- Ag2SO4 (298 K): formation enthalpy (experimental) -715.9 kJ/mol
- HfI4 (cubic, 298 K): formation enthalpy (experimental) -493.7 kJ/mol
- Sc2O3 (cubic, 298 K): formation enthalpy (experimental) -1908.3 kJ/mol
- Ca2B2O5 (298 K): formation enthalpy (experimental) -2757 kJ/mol
- TiC (cubic, 298 K): formation enthalpy (experimental) -183.7 kJ/mol
- CaSiF6(H2O)2 (P21/c, monoclinic, 298.15 K): formation enthalpy (experimental) -3393 kJ/mol
- Nb2O5 (298 K): formation enthalpy (experimental) -1901.6 kJ/mol
- CsNO3 (hexagonal, 298 K): formation enthalpy (experimental) -505.8 kJ/mol
- MgH2 (from hydrogen absorption/desorption): formation enthalpy (experimental) -74.7 kJ/mol
- N2O5 (solid, 298 K): formation enthalpy (experimental) -41.8 kJ/mol
- Cu9TlS5 (298 K): formation enthalpy (experimental) -371.8 kJ/mol
- TlCl3 (298 K): formation enthalpy (experimental) -315 kJ/mol
- NpO2 (Fm-3m, fluorite, 298 K): formation enthalpy (experimental) -1074 kJ/mol
- PbS (Fm-3m, rocksalt, 300 K): formation enthalpy (experimental) -98.3 kJ/mol
- GdF3 (298 K): formation enthalpy (experimental) -1691 kJ/mol
- NiSO4(H2O)6 (α, tetragonal, green): formation enthalpy (experimental) -2682.8 kJ/mol
- CaO (298 K): formation enthalpy (experimental) -633.9 kJ/mol
- Co3O4 (298 K): formation enthalpy (experimental) -905.6 kJ/mol
- NH2OH (solid, 298 K): formation enthalpy (experimental) -114.2 kJ/mol
- Na2Se2O7 (from reaction with lead nitrate solution, 298.15 K): formation enthalpy (experimental) -1327.1 kJ/mol
- MnSi (298 K): formation enthalpy (experimental) -58.8 kJ/mol
- MnF4 (298 K): formation enthalpy (experimental) -1108 kJ/mol
- Sb2O5 (cubic, 298 K): formation enthalpy (experimental) -1007.5 kJ/mol
- CoSO4(H2O)7 (monoclinic, 298 K): formation enthalpy (experimental) -2986.5 kJ/mol